Experimental results

- La0.1Li0.1NaBa1.8Nb5O15 (orthorhombic tungsten bronze, at 10 kHz, along c, 298 K): static permittivity (experimental) 710
- Ag2MoO4 (ceramic, microwave, sintered at 450 C): static permittivity (experimental) 8.1
- Pb(Mg0.3333Nb0.6667)0.65Ti0.35O3 (film, perovskite, randomly oriented sol-gel film, 0.4 um thick): static permittivity (experimental) 2900
- BeO (ceramic, 99% BeO, at 1 GHz, 298 K): static permittivity (experimental) 6.5